Experiment gives Nb0.6Re0.1Zr0.1Hf0.1Ti0.1 (from s-wave fit to penetration depth, 30 mT field) a superconducting temperature of 5.2 K.
Experiment gives La0.3Ce0.3Pr0.2Nd0.1Sm0.1O0.5F0.5BiS2 (P4/nmm, layered P4/nmm) a superconducting temperature of 3.4 K.
Experiment gives Ge2Y (Cc) a superconducting temperature of 3.8 K.
Experiment gives AgMo6S8 (Chevrel phase) a superconducting temperature of 9 K.
Experiments find that LaMo6S8 has a superconducting temperature of 5 K.
Experiment gives Ag3.3Al (cubic) a superconducting temperature of 0.34 K.
Experiments find that Ti0.7287Nb0.2656Mn0.0057 (Im-3m, bcc, transition midpoint; beta-annealed and quenched) has a superconducting temperature of 7.6 K.
Experiment gives Bi2.2Sr1.8Ca1.05Cu2.0855Li0.0645O8 a superconducting temperature of 92 K.
Experiment gives Ga (film, film condensed below 10 K) a superconducting temperature of 8.4 K.
Experiment gives BaSrYbCu3O7 (orthorhombic 1-2-3 perovskite, transition midpoint; oxygen content printed as 6+x, O7 nominal) a superconducting temperature of 81 K.
Experiment gives Mo (Im-3m, bcc) a superconducting temperature of 0.94 K.
Experiments find that PbMo6S7.5Se0.5 has a superconducting temperature of 10.5 K.